According to lab measurements, GaAs (high-temperature value) has a Grüneisen parameter of 0.75.

In the laboratory, Fe shows a Grüneisen parameter of 1.66.

In the laboratory, Mn (from cV/beta extrapolated to 0 K) shows a Grüneisen parameter of 2.6.

According to lab measurements, RbF (Fm-3m, NaCl structure) has a Grüneisen parameter of 1.4.

According to lab measurements, Au (from measured expansion, compressibility, heat capacity, 298 K) has a Grüneisen parameter of 3.03.

According to lab measurements, Zr0.91Y0.18O2.09 (yttria-stabilised zirconia, 293 K) has a Grüneisen parameter of 1.7.

According to lab measurements, Cd (from measured expansion, compressibility, heat capacity, 298 K) has a Grüneisen parameter of 2.19.

In the laboratory, Zr shows a Grüneisen parameter of 1.09.

According to lab measurements, SiO2 (quartz) has a Grüneisen parameter of 0.66.

According to lab measurements, CaCO3 (R-3c, calcite, 300 K) has a Grüneisen parameter of 0.624.

In the laboratory, LiI (Fm-3m, NaCl structure, 298 K) shows a Grüneisen parameter of 2.03.

According to lab measurements, RbI (Fm-3m, rocksalt, low-temperature limit) has a Grüneisen parameter of -0.11.

According to lab measurements, Si3N4 (β) has a Grüneisen parameter of 0.72.

In the laboratory, CsBr (Pm-3m, CsCl structure, high-temperature limit) shows a Grüneisen parameter of 2.

In the laboratory, Er (P63/mmc, hcp) shows a Grüneisen parameter of 0.88.

According to lab measurements, Ca has a Grüneisen parameter of 1.